| Material | $E_g$ (eV) |
|---|---|
| Na6Cd7S10 | 2.62 |
| CdSnSCl2 | 2.87 |